Experimental results

According to lab measurements, ZnSiO3 (298 K) has a standard entropy of 21.4 cal/(mol K).

According to lab measurements, CrSi (298 K) has a standard entropy of 10.5 cal/(mol K).

According to lab measurements, TiN (298 K) has a standard entropy of 7.2 cal/(mol K).

According to lab measurements, UO2SO4 (β, 298 K) has a standard entropy of 37 cal/(mol K).

In the laboratory, CoCl2 (298.15 K) shows a standard entropy of 26.09 cal/(mol K).

According to lab measurements, SbOCl (298 K) has a standard entropy of 25.7 cal/(mol K).

According to lab measurements, KAlSi3O8 (C2/m, high sanidine, 298 K) has a standard entropy of 54.53 cal/(mol K).

According to lab measurements, KAlSiO4 (kaliophillite, 298.15 K) has a standard entropy of 31.85 cal/(mol K).

According to lab measurements, CaMoO4 (powellite, tetragonal, 298 K) has a standard entropy of 29.3 cal/(mol K).

In the laboratory, CaI2 (CdI2 type, 298 K) shows a standard entropy of 34.72 cal/(mol K).

In the laboratory, CaAl2Si2O7(OH)2(H2O) (lawsonite) shows a standard entropy of 55.8 cal/(mol K).

In the laboratory, C (diamond, 298 K) shows a standard entropy of 0.58 cal/(mol K).

According to lab measurements, Rb2S (298 K) has a standard entropy of 32 cal/(mol K).

According to lab measurements, CaSO4 (298 K) has a standard entropy of 25 cal/(mol K).

According to lab measurements, Pb (298 K) has a standard entropy of 15.53 cal/(mol K).

In the laboratory, ICl3 (298 K) shows a standard entropy of 40.395 cal/(mol K).

According to lab measurements, MgBr2 (298 K) has a standard entropy of 28 cal/(mol K).

According to lab measurements, Mg5Al2Si3O10(OH)8 (ordered clinochlore, 298 K) has a standard entropy of 104 cal/(mol K).

According to lab measurements, AuCu3 (298.15 K) has a standard entropy of 35.7 cal/(mol K).

According to lab measurements, HgSO4 (298 K) has a standard entropy of 32.6 cal/(mol K).

According to lab measurements, Fe0.877S (pyrrhotite, 298 K) has a standard entropy of 14.53 cal/(mol K).

According to lab measurements, Tm (298.15 K) has a standard entropy of 17.69 cal/(mol K).

According to lab measurements, Cr (298 K) has a standard entropy of 5.8 cal/(mol K).

In the laboratory, Th (fcc, 298 K) shows a standard entropy of 12.76 cal/(mol K).